compound & method & formation enthalpy [kJ/mol] \\
\hline
Mg2Ga (derived from measured fusion and liquid mixing enthalpies) & experiment & -27.2 \\
Mg2SiO4 (forsterite, 298.15 K) & experiment & -2173 \\
CaF2 (Fm-3m, fluorite) & experiment & -1225 \\
Cr2N (298 K) & experiment & -114.7 \\
Co0.75Se (γ, recalculated from 700 K with estimated heat capacity, 298.15 K) & experiment & -54.5 \\
TlNCS (orthorhombic, 298 K) & experiment & 34 \\
TiC (298 K) & experiment & -184.6 \\
CaSO4 (soluble β, 298.15 K) & experiment & -1419.3 \\
Bi2SeO5 (polycrystal, 298.15 K) & experiment & -902.5 \\
Pb3O4 & experiment & -730.7 \\
BaCl2 (298.15 K) & experiment & -860.1 \\
TaCl4 (298 K) & experiment & -707.51 \\
NbBr5 (298 K) & experiment & -556.84 \\
SnO2 (298 K) & experiment & -580.8 \\
Mg2Sn & experiment & -83.6 \\
InAs (298 K) & experiment & -58.601 \\